Values from experiment

composition	linear thermal expansion coefficient (experimental) [10⁻⁶/K]
SiO2 (amorphous, transparent fused silica)	0.5